| formula | refractive index, lab-measured |
|---|---|
| ZnS (at 1064 nm, α (hexagonal), along c) | 2.299 |
| KMg3AlSi3O10F2 (at 589 nm, trigonal fluorphlogopite, in the basal plane) | 1.549 |
| KI (at 589 nm) | 1.6634 |
| Na2ZrSi3O9(H2O)3 (R32, at 589 nm, hilairite, along c) | 1.596 |
| PbCu(SO4)(OH)2 (at 589 nm, linarite, monoclinic, least principal value) | 1.809 |
| ZnAl2O4 (at 589 nm, gahnite) | 1.82 |
| Y3Al5O12 (Ia-3d, at 1380 nm, garnet, lightly Cr4+-doped laser crystal) | 1.81 |
| Te (at 14000 nm, greatest principal value) | 6.23 |
| InAs (at 10600 nm) | 3.42 |
| CsI (approximate, over main infrared transmission range) | 1.7 |
| Na2SO4 (at 589 nm, greatest principal value) | 1.485 |
| FePO4(H2O)3 (at 589 nm, koninckite, natural, Al:Fe about 1:4.8, least principal value) | 1.645 |